{"formula": "K0.25Rb0.75Cl (Fm-3m, rock salt, Hill average from single-crystal stiffnesses, 300 K)", "source": "measured", "transverse speed of sound [km/s]": 1.7}
{"formula": "Ba6Y2Al4O15 (ceramic)", "source": "measured", "transverse speed of sound [km/s]": 3.2}